Experimental results

compound & method & transverse speed of sound [km/s] \\
\hline
W (isotropic average from single-crystal elastic constants, 473 K) & experiment & 2.9 \\
Zn (isotropic solid, 293 K) & experiment & 2.4 \\
KBr0.22I0.78 (Fm-3m, rock salt, Hill average of single-crystal constants, 300 K) & experiment & 1.4 \\
ZnGeAs2 & experiment & 2.7 \\
PbMoO4 (polarised along [010], along [100]) & experiment & 2.2 \\
Tl3VS4 (I-43m, cubic, polarised along [110], along c) & experiment & 0.87 \\
Si (approximate, anisotropic) & experiment & 5.8 \\
BaSO4 (barite, isotropic polycrystal average) & experiment & 2.2 \\